Measured properties

According to lab measurements, CaHPO4(H2O)2 (298.15 K) has a standard entropy of 189.5 J/(mol K).
In the laboratory, AgBr (298 K) shows a standard entropy of 107.7 J/(mol K).